- BeCl2 (β' (cubic primitive)): density (experimental) 1.9 g/cm³
- AlBr3 (given as relative density): density (experimental) 3.2 g/cm³
- SnOS (experimental, not X-ray): density (experimental) 5.3 g/cm³
- Ca2MgSi2O7 (akermanite, 298 K): density (experimental) 2.9 g/cm³